Reported measurements

Measurements on Ga2O3 (γ, defect spinel) yield a band gap of 5.0 eV. Measurements on PbTe (Fm-3m, NaCl type, gap at L) yield a band gap of 0.29 eV.